Measurements on TiB2 (bulk) yield a linear thermal expansion coefficient of 9 10⁻⁶/K. By experiment, one obtains for VN0.71 (93 to 300 K) a linear thermal expansion coefficient of 6.02 10⁻⁶/K. By experiment, one obtains for LaGa0.4Co0.35Mg0.25O3 (in air, oxygen-deficient (O3-delta), 1073 to 1273 K) a linear thermal expansion coefficient of 12.4 10⁻⁶/K. By experiment, one obtains for Ag (fcc, 273 to 373 K) a linear thermal expansion coefficient of 19.1 10⁻⁶/K.